Reported measurements

- Be (film, approximate value): superconducting temperature (lab-measured) 6 K
- TlBa2CaCu2O7 (nominal oxygen content): superconducting temperature (lab-measured) 103 K
- Rb3C60 (approximate value): superconducting temperature (lab-measured) 28 K
- AgTh2 (I4/mcm, C16): superconducting temperature (lab-measured) 2.26 K
- Sn (film): superconducting temperature (lab-measured) 6 K
- TlBa2Ca4Cu5O12.5 (Tl1245, mid-resistance): superconducting temperature (lab-measured) 107 K
- YbBa2Cu3O7 (nominal O7): superconducting temperature (lab-measured) 85.6 K
- Sc5Rh4Si10 (Sc5Co4Si10 type, tetragonal): superconducting temperature (lab-measured) 8.5 K
- CaPtAs: superconducting temperature (lab-measured) 1.5 K
- TlSr2CaCu2O7 (1212, oxygen content nominal): superconducting temperature (lab-measured) 55 K
- Ti0.5Zr0.5 (P63/mmc, A3): superconducting temperature (lab-measured) 1.57 K
- PtBiSe: superconducting temperature (lab-measured) 1.45 K